Reported measurements

Measurements on KCl (Fm-3m, at 615 nm, sylvite) yield a refractive index of 1.5.
By experiment, one obtains for CaHBO3 (at 589 nm, sibirskite, middle principal value) a refractive index of 1.6.
By experiment, one obtains for ZnF2 (at 589 nm, tetragonal, along c) a refractive index of 1.5.
Measurements on Au (at 563.18 nm) yield a refractive index of 0.24.